Ti1.008S2 (polycrystal, lattice part, textured polycrystal, along c, 660 K) was studied experimentally, and its thermal conductivity equals 1.8 W/(m K).